| formula | density [g/cm³], experimental |
|---|---|
| KAlSi3O8 (microcline, 293 K) | 2.57 |
| Na2SeO4(H2O)10 (P21/c) | 1.584 |
| NiSO4(H2O)6 (P41212, retgersite, tetragonal) | 2.07 |
| Co (hcp) | 8.83 |